Measured properties

ZnF2(Pb5(CrO4)3SiO4)2 (at 589 nm, hemihedrite, least principal value) by measurement -> refractive index 2.11
Al2O3 (sapphire, visible) by measurement -> refractive index 1.77
MnS2 (at 671 nm, hauerite, lithium light) by measurement -> refractive index 2.69
Ca3Ti2O7 (at 589 nm, in the basal plane) by measurement -> refractive index 2.22
NaCa2B9O14(OH)4(H2O)2 (P21/c, at 589 nm, studenitsite, least principal value) by measurement -> refractive index 1.532
AsS (at 630 nm, realgar, least principal value, 298 K) by measurement -> refractive index 2.507
LiLu(SO4)2 (at 589 nm, least principal value) by measurement -> refractive index 1.554
Fe2SiO4 (at 589 nm, fayalite, least principal value) by measurement -> refractive index 1.83